Researchers measured Ti2FeRu2Rh3B2 (P4/mbm, approximate) and found that its Curie temperature is 390 K.
When Fe40Ni40B20 (amorphous) is measured, the Curie temperature is 692 K.
Researchers measured Co2FeSi (Heusler) and found that its Curie temperature is 1100 K.
Researchers measured Pr2Fe17 (R-3m, Th2Zn17 type) and found that its Curie temperature is 290 K.